Values from experiment

When Cu2Se (Fm-3m, fluorite) is measured, the unit cell is a = 5.76 Å.